Laboratory data

## NaCN (Fm-3m, NaCl type)
Measured results
unit cell: a = 5.89 Å

## NdBr3 (PuBr3 type)
Measured results
unit cell: a = 4.12 Å, b = 12.66 Å, c = 9.16 Å

## Cu6TlS4 (I4/mmm, powder)
Measured results
unit cell: a = 3.95 Å, c = 24.23 Å

## KFe3(SO4)2(OH)6 (R-3m, jarosite)
Measured results
unit cell: a = 7.3 Å, c = 17.27 Å

## MgF2 (P42/mnm)
Measured results
unit cell: a = 4.63 Å

## Ag2CdI4 (P6/mmm, hexagonal, 298 K)
Measured results
unit cell: a = 4.58 Å, c = 7.53 Å

## BaPbO3 (powder, orthorhombic perovskite, Ibmm setting, 300 K)
Measured results
unit cell: a = 6.07 Å, b = 6.03 Å, c = 8.52 Å

## Ba(Gd0.5Pa0.5)O3 ((NH4)3FeF6 type ordered perovskite)
Measured results
unit cell: a = 8.77 Å